Measured properties

[measured] SnO2 (cassiterite, load 0.98 N): microindentation hardness = 14.318 GPa
[measured] AgInS2 (I-42d, chalcopyrite, L.T.): microindentation hardness = 2.25 GPa
[measured] Ti5Si3 (hexagonal): microindentation hardness = 9.86 GPa
[measured] CaB6 (1 N load, 298 K): microindentation hardness = 26.9 GPa
[measured] Si (Fd-3m, diamond): microindentation hardness = 11.282 GPa
[measured] YSi2 (load 0.3-0.4 N, 293 K): microindentation hardness = 8.04 GPa
[measured] W2B (load 1.5 N, 298 K): microindentation hardness = 23.7 GPa
[measured] Mo2B (load 0.5 N, 298 K): microindentation hardness = 24.5 GPa
[measured] CuGaSe2: microindentation hardness = 4.267 GPa
[measured] CuGe2P3: microindentation hardness = 8.5 GPa
[measured] TiC (Fm-3m, NaCl type): microindentation hardness = 28.5 GPa
[measured] CrB2: microindentation hardness = 17 GPa
[measured] CoB (load 0.5 N, 298 K): microindentation hardness = 11.3 GPa
[measured] Au (film, electroplated coating material): microindentation hardness = 1.194 GPa
[measured] ReB2 (298 K): microindentation hardness = 30.4 GPa
[measured] TaC (cubic face-centered): microindentation hardness = 16 GPa
[measured] NbC (cubic face-centered): microindentation hardness = 20.5 GPa
[measured] Si3N4 (P63/m, β): microindentation hardness = 17 GPa
[measured] Al2O3 (corundum): microindentation hardness = 19.6 GPa
[measured] BaSi2 (0.5 N load): microindentation hardness = 9.11 GPa
[measured] Mo2C: microindentation hardness = 16 GPa
[measured] MgO (load 0.49-0.98 N, 923 K): microindentation hardness = 1.9614 GPa
[measured] VC (ceramic): microindentation hardness = 20.9 GPa
[measured] Si ((100) face): microindentation hardness = 12.6 GPa